Reported measurements

Experiments find that Ca(Fe0.5Ta0.5)O3 (monoclinic) has a unit cell of a = 3.89 Å, b = 3.88 Å, c = 3.89 Å.
Experiments find that Al2O3 (κ, contains trace water) has a unit cell of a = 9.71 Å, c = 17.86 Å.
Experiment gives Na6Pb4(BeF4)6F2 (P63/m, apatite) a unit cell of a = 9.5 Å.
Experiment gives PbZr0.52Ti0.48O3 (tetragonal perovskite) a unit cell of a = 4.04 Å, c = 4.15 Å.
Experiment gives TmBaCo4O7 (P63mc, hexagonal, swedenborgite type, 298 K) a unit cell of a = 6.28 Å, c = 10.24 Å.
Experiment gives Ga3RuTm (Pm-3m) a unit cell of a = 6.35 Å.
Experiments find that ScS (Fm-3m, NaCl type, 298 K) has a unit cell of a = 5.19 Å.
Experiments find that Pt5Zn21 (gamma-brass type) has a unit cell of a = 18.12 Å.
Experiments find that FePd (P4/mmm, film, L1_0, 40 nm film on MgO, deposited at 600 C, order parameter 0.62) has a unit cell of a = 3.85 Å, c = 3.72 Å.
Experiments find that Ti0.33Fe0.67OF (P42/mnm, rutile) has a unit cell of a = 4.66 Å, c = 3.03 Å.
Experiments find that Mn3B(PO4)(OH)6 (seamanite) has a unit cell of a = 7.83 Å.
Experiments find that FeBO3 (R-3c, powder, calcite type, 673 K) has a unit cell of a = 4.66 Å, c = 14.63 Å.
Experiment gives Y6O5F8 (vernier structure, n = 6) a unit cell of a = 5.42 Å, b = 5.53 Å, c = 33.13 Å.
Experiment gives InS (orthorhombic) a unit cell of a = 3.94 Å, b = 4.44 Å, c = 10.64 Å.
Experiments find that Gd(OH)2Cl (1s monoclinic) has a unit cell of b = 3.75 Å.
Experiments find that In3Te4 (hR7) has a unit cell of a = 4.27 Å, c = 40.9 Å.